Experimental results

AlAs (indirect (X), 300 K) by measurement -> band gap 2.15 eV